Measured properties

| composition | spin-orbit splitting of the valence band [eV], measured |
|---|---|
| CdSe | 0.41 |
| InAs | 0.37 |
| Si (cubic) | 0.045 |
| GaAs | 0.35 |
| GaSb | 0.75 |
| InAs (300 K) | 0.38 |
| GaAs (low temperature) | 0.34 |
| Si | 0.048 |
| GaN (P63mc, wurtzite, 300 K) | 0.017 |
| CdS | 0.07 |
| Ge (zero-pressure value of fit to pressure data, 4 K) | 0.29 |
| Cu2O | 0.13 |